{"formula": "Nb (heat of atomization at 25 C, 298 K)", "source": "measured", "cohesive energy [kcal/mol]": 172}
{"formula": "Ir (enthalpy of atomization at 298 K, 298 K)", "source": "measured", "cohesive energy [kcal/mol]": 160}
{"formula": "Ta (Im-3m, bcc, heat of sublimation)", "source": "measured", "cohesive energy [kcal/mol]": 186.8}
{"formula": "Yb (fcc, heat of sublimation)", "source": "measured", "cohesive energy [kcal/mol]": 40}
{"formula": "Cs (enthalpy of atomization, 0 K)", "source": "measured", "cohesive energy [kcal/mol]": 19.1}
{"formula": "Be (enthalpy of formation of gaseous atoms, 298 K)", "source": "measured", "cohesive energy [kcal/mol]": 77.9}
{"formula": "V (heat of sublimation, 298 K)", "source": "measured", "cohesive energy [kcal/mol]": 119}
{"formula": "Sb (enthalpy of atomisation at 298 K, 298 K)", "source": "measured", "cohesive energy [kcal/mol]": 63.5}
{"formula": "Rh (298 K)", "source": "measured", "cohesive energy [kcal/mol]": 133}
{"formula": "Mg (atomization energy, approximate)", "source": "measured", "cohesive energy [kcal/mol]": 35.5}
{"formula": "Sb (atomisation enthalpy at 298 K, 298 K)", "source": "measured", "cohesive energy [kcal/mol]": 60.8}
{"formula": "Yb (fcc, heat of sublimation at 25 C, 298 K)", "source": "measured", "cohesive energy [kcal/mol]": 36.35}
{"formula": "Co", "source": "measured", "cohesive energy [kcal/mol]": 101.6}
{"formula": "Be (enthalpy of atomisation at 298 K, 298 K)", "source": "measured", "cohesive energy [kcal/mol]": 76.63}
{"formula": "U (heat of vaporization to atoms)", "source": "measured", "cohesive energy [kcal/mol]": 125}
{"formula": "Pb (heat of vaporization to atoms)", "source": "measured", "cohesive energy [kcal/mol]": 46.3}